Q: What Schottky barrier for holes has been measured for Hg0.68Cd0.32Te (p-type, with Cr)?
A: 0.275 eV.

Task: give the experimental result for MoSe2 (thin flake in ambipolar transistor, from minimum current, assumed hole mass 0.64, with Ni).
Answer: Schottky barrier for holes 0.76 eV

Task: give the experimental result for Si (p-type, with NiSi).
Answer: Schottky barrier for holes 0.39 eV

Task: give the experimental result for Si (p-type, with TiSi2).
Answer: Schottky barrier for holes 0.52 eV

Task: give the experimental result for SiC (P63mc, 3e+15 carriers per cm³, 4H, p-type, with Ni, 300 K).
Answer: Schottky barrier for holes 1.43 eV

Q: What Schottky barrier for holes has been measured for CuInSe2 (film, 1.1e+19 carriers per cm³, chalcopyrite, as-deposited polycrystalline electrodeposited film, Cu/In 1.01, ideality factor much greater than one, with Al, 298 K)?
A: 0.48 eV.

Task: give the experimental result for C (Fd-3m, (001) face, diamond, hydrogen-terminated surface, with In).
Answer: Schottky barrier for holes 0.81 eV

Q: What Schottky barrier for holes has been measured for Si (p-type, with NiSi2)?
A: 0.45 eV.

Q: What Schottky barrier for holes has been measured for AlAs (interface Fermi level above valence-band maximum, with Au)?
A: 0.96 eV.

Task: give the experimental result for Si ((111) face, p-type, not corrected for image-force lowering, with ErSi2).
Answer: Schottky barrier for holes 0.74 eV

Q: What Schottky barrier for holes has been measured for Ge (with Au)?
A: 0.07 eV.

Q: What Schottky barrier for holes has been measured for AgGaSe2 (effective, ideality factor 1.6, with Ag)?
A: 0.78 eV.

Task: give the experimental result for Si ((100) face, p-type Si, silicide is ErSi2-x, approximate, with ErSi2).
Answer: Schottky barrier for holes 0.78 eV

Task: give the experimental result for AlSb (excess group-V element expected at interface, with Au).
Answer: Schottky barrier for holes 0.54 eV

Task: give the experimental result for Ge (interface Fermi level relative to valence band maximum, with Al).
Answer: Schottky barrier for holes 0.18 eV

Task: give the experimental result for GaAs ((110) face, p-type, chemically etched surface, with Ag, 300 K).
Answer: Schottky barrier for holes 0.5 eV

Task: give the experimental result for CdTe (p-type, Br2-methanol-etched surface, with Ag).
Answer: Schottky barrier for holes 0.73 eV

Q: What Schottky barrier for holes has been measured for SiC (4H, alloyed Al(70%)/Ti contact, p-type ion-implanted, thermionic field emission analysis)?
A: 0.95 eV.

Q: What Schottky barrier for holes has been measured for CuInSe2 (effective, ideality factor 1.04, with Ni)?
A: 0.55 eV.

Q: What Schottky barrier for holes has been measured for GaN (chemically cleaned, air-exposed surface, with Al)?
A: 2.5 eV.

Q: What Schottky barrier for holes has been measured for AlSb (interface Fermi level relative to valence band maximum, with Au)?
A: 0.55 eV.

Task: give the experimental result for SiC ((0001) face, 6H, p-type, not corrected for image-force lowering, with Au).
Answer: Schottky barrier for holes 1.45 eV

Q: What Schottky barrier for holes has been measured for WSe2 (6 nm thick flake, extracted assuming 1.3 eV gap, with Pd)?
A: 0.48 eV.

Q: What Schottky barrier for holes has been measured for Si (no dopant segregation, with NiSi)?
A: 0.46 eV.

Q: What Schottky barrier for holes has been measured for CuInSe2 (I-42d, chalcopyrite, effective barrier height, with Al)?
A: 0.8 eV.

Task: give the experimental result for BN (chemically prepared surface, with Au, 300 K).
Answer: Schottky barrier for holes 3.1 eV

Task: give the experimental result for C (Fd-3m, film, diamond, oxidised surface, B-doped CVD layer, with Pt).
Answer: Schottky barrier for holes 2 eV

Task: give the experimental result for ZnAs2 (p-type, undoped, with Ni).
Answer: Schottky barrier for holes 0.2 eV

Task: give the experimental result for InP (vacuum-cleaved surface, with Au, 77 K).
Answer: Schottky barrier for holes 0.78 eV

Q: What Schottky barrier for holes has been measured for SiC (P63mc, (0001) face, 4H, p-type, with Ni)?
A: 1.56 eV.

Task: give the experimental result for Si (p-type, epitaxial metal layer, with Al).
Answer: Schottky barrier for holes 0.58 eV

Q: What Schottky barrier for holes has been measured for InAs ((110) face, p-type, atomically clean or etched surface, with Au, 80 K)?
A: 0.51 eV.